Reported measurements

GaAs (Γ valley, isotropic band-edge mass) was studied experimentally, and its electron mass equals 0.067 m_e.